Laboratory data

Al2O3 (ceramic, HV2.5 load, >99% pure) by measurement -> Vickers hardness 1450 kgf/mm²
SiC (ceramic, load 0.5 kg, hot-pressed from β powder with B4C and C additives, 298 K) by measurement -> Vickers hardness 2830 kgf/mm²
TiO (673 K) by measurement -> Vickers hardness 1300 kgf/mm²
HfB2 (HV 0.05 (50 gf load)) by measurement -> Vickers hardness 2900 kgf/mm²
HgS (cinnabar, mean of range 61-99) by measurement -> Vickers hardness 77 kgf/mm²
SiC (ceramic, HV1, mean value, hot-pressed) by measurement -> Vickers hardness 3500 kgf/mm²
Al2O3 (approximate value) by measurement -> Vickers hardness 2400 kgf/mm²
MoB (HV 0.05 (50 gf load)) by measurement -> Vickers hardness 2500 kgf/mm²
ZrC (Fm-3m, NaCl type, microhardness, 50 g load) by measurement -> Vickers hardness 2600 kgf/mm²
Pt0.949Ir0.051 (annealed, composition converted from wt%) by measurement -> Vickers hardness 110 kgf/mm²
Co77.5Si12.5B10 (amorphous) by measurement -> Vickers hardness 1120 kgf/mm²
TiB2 (hexagonal, microhardness, 50 g load) by measurement -> Vickers hardness 3400 kgf/mm²
Ti (polycrystal, 3N purity, 340 ppm O, 500 g load) by measurement -> Vickers hardness 116.4 kgf/mm²
TiC (Fm-3m, NaCl (B1) type, microhardness, 298 K) by measurement -> Vickers hardness 3200 kgf/mm²
Ti0.9785In0.0215 (P63/mmc, polycrystal, alpha, 5 wt% In, large scatter) by measurement -> Vickers hardness 402.6 kgf/mm²
Mo0.8954Ir0.1046 (411 K) by measurement -> Vickers hardness 682 kgf/mm²